{"formula": "Ni (for Cu)", "source": "lab-measured", "diffusion prefactor D0 [cm²/s]": 0.57}
{"formula": "Th (β, chemical diffusion, dilute solute, for C, 1713 to 1953 K)", "source": "lab-measured", "diffusion prefactor D0 [cm²/s]": 0.022}
{"formula": "Au (for Au, 900 to 1200 K)", "source": "lab-measured", "diffusion prefactor D0 [cm²/s]": 0.031}
{"formula": "Mo (chemical diffusion, for O, 473 K)", "source": "lab-measured", "diffusion prefactor D0 [cm²/s]": 0.03}
{"formula": "Si (amorphous, film, a-Si:H, 10 at.% H, n-type, 1e-3 PH3/SiH4 in gas, corrected to 1000 A diffusion distance, for H)", "source": "lab-measured", "diffusion prefactor D0 [cm²/s]": 0.05}
{"formula": "Ag (dilute impurity, for In)", "source": "lab-measured", "diffusion prefactor D0 [cm²/s]": 0.416}
{"formula": "Pb0.98Sn0.02 (for Pb)", "source": "lab-measured", "diffusion prefactor D0 [cm²/s]": 0.026}
{"formula": "NaCl (Fm-3m, halite, for Na, 773 to 1023 K)", "source": "lab-measured", "diffusion prefactor D0 [cm²/s]": 33.16}
{"formula": "Co0.8Ni0.2 (polycrystal, ferromagnetic region, for Co, 1118 to 1321 K)", "source": "lab-measured", "diffusion prefactor D0 [cm²/s]": 5.96}
{"formula": "Cu (dilute, for Cu)", "source": "lab-measured", "diffusion prefactor D0 [cm²/s]": 0.1}
{"formula": "Si0.75Ge0.25 (for Si, 1143 to 1498 K)", "source": "lab-measured", "diffusion prefactor D0 [cm²/s]": 2233}
{"formula": "W (volume diffusion, for Th)", "source": "lab-measured", "diffusion prefactor D0 [cm²/s]": 1}
{"formula": "Si (interstitial neutral Fe, intrinsic Si, for Fe, 303 to 673 K)", "source": "lab-measured", "diffusion prefactor D0 [cm²/s]": 0.01}
{"formula": "Li (Im-3m, bcc, for Zn, 330 to 446 K)", "source": "lab-measured", "diffusion prefactor D0 [cm²/s]": 0.57}
{"formula": "Cu (infinite dilution, for Au)", "source": "lab-measured", "diffusion prefactor D0 [cm²/s]": 0.69}
{"formula": "Fe0.8025Cr0.1975 (polycrystal, α, paramagnetic, for Fe, 963 to 1098 K)", "source": "lab-measured", "diffusion prefactor D0 [cm²/s]": 0.18}
{"formula": "Fe0.504Ti0.496 (for Fe, 1123 to 1373 K)", "source": "lab-measured", "diffusion prefactor D0 [cm²/s]": 0.0063}
{"formula": "ThO2 (for U, 2073 to 2273 K)", "source": "lab-measured", "diffusion prefactor D0 [cm²/s]": 0.00011}
{"formula": "Ni (self-diffusion, for Ni)", "source": "lab-measured", "diffusion prefactor D0 [cm²/s]": 1.9}
{"formula": "Al (interdiffusion, 0-0.5 at.% Si, for Si, 617 to 904 K)", "source": "lab-measured", "diffusion prefactor D0 [cm²/s]": 0.346}
{"formula": "Cu (polycrystal, for Ni, 1133 to 1343 K)", "source": "lab-measured", "diffusion prefactor D0 [cm²/s]": 1.7}
{"formula": "Co (polycrystal, for Co, 1373 to 1678 K)", "source": "lab-measured", "diffusion prefactor D0 [cm²/s]": 0.83}
{"formula": "U (gamma, dilute limit, gamma range, for Cr)", "source": "lab-measured", "diffusion prefactor D0 [cm²/s]": 0.002}
{"formula": "Ca0.15Zr0.85O1.85 (low-temperature regime below 1400 C, includes defect association, for O)", "source": "lab-measured", "diffusion prefactor D0 [cm²/s]": 0.1}
{"formula": "Fe0.15Ti0.85 (polycrystal, for Nb, 1123 to 1373 K)", "source": "lab-measured", "diffusion prefactor D0 [cm²/s]": 9.9}
{"formula": "Fe (polycrystal, γ, for Fe, 1223 to 1473 K)", "source": "lab-measured", "diffusion prefactor D0 [cm²/s]": 4.085}
{"formula": "Si (singly negative defect component, equilibrium, for Sb)", "source": "lab-measured", "diffusion prefactor D0 [cm²/s]": 15}
{"formula": "Ge (for P)", "source": "lab-measured", "diffusion prefactor D0 [cm²/s]": 1.2}
{"formula": "NbC0.87 (for C, 1873 to 2373 K)", "source": "lab-measured", "diffusion prefactor D0 [cm²/s]": 2.6}
{"formula": "AgI (for Ag, 373 to 413 K)", "source": "lab-measured", "diffusion prefactor D0 [cm²/s]": 190}
{"formula": "NaBr (Fm-3m, NaCl type, for Na, 773 to 953 K)", "source": "lab-measured", "diffusion prefactor D0 [cm²/s]": 0.67}
{"formula": "Ag0.83Au0.17 (for Au, 903 to 1283 K)", "source": "lab-measured", "diffusion prefactor D0 [cm²/s]": 0.48}